Experimental results

| compound | linear thermal expansion coefficient [10⁻⁶/K], measured |
|---|---|
| Fe (commercial purity) | 12.2 |
| Cr (film, evaporated film, 300 K) | 5 |